Experimental results

BeO (ceramic, 99.5% purity) by measurement -> density 3 g/cm³
TeI4 (orthorhombic) by measurement -> density 5.1 g/cm³
TcO2 by measurement -> density 6.9 g/cm³
Si3N4 (ceramic, typical bearing ceramic, 293 K) by measurement -> density 3.2 g/cm³
Te (A8, hexagonal, 298 K) by measurement -> density 6.2 g/cm³
V2C (hexagonal, theoretical) by measurement -> density 5.8 g/cm³
Pu2S3 (I-43d, Th3P4 type) by measurement -> density 8.4 g/cm³
Mn3B4 (Immm, Ta3B4 type, X-ray density) by measurement -> density 6 g/cm³
Si3N4 (hexagonal) by measurement -> density 3.2 g/cm³
Te (hexagonal (trigonal symmetry), 298 K) by measurement -> density 6.2 g/cm³
Cr2(SO4)3(H2O)15 (290 K) by measurement -> density 1.9 g/cm³
Pb0.7La0.3Ti0.925O3 (ceramic) by measurement -> density 7.4 g/cm³